Yb2Ni3B6 (298 K) by measurement -> unit cell c = 3.44 Å
AmF3 (DO6, small cell, a smaller by sqrt(3)) by measurement -> unit cell a = 4.08 Å, c = 7.24 Å
Tl2SnTe5 (I4/mcm, tetragonal) by measurement -> unit cell a = 8.31 Å, c = 15.16 Å
Ti0.928Ru0.072 (Im-3m, β (bcc)) by measurement -> unit cell a = 3.25 Å
Fe3O4 (Fd-3m, magnetite, inverse spinel, Fe:O ratio 0.750) by measurement -> unit cell a = 8.39 Å
TiS2 (P-3m1, CdI2 type) by measurement -> unit cell a = 3.41 Å, c = 5.7 Å
LaSi2 (I41/amd, β, α-ThSi2 type) by measurement -> unit cell a = 4.31 Å, c = 13.8 Å
NaCl (Fm-3m, powder, FCC) by measurement -> unit cell a = 5.64 Å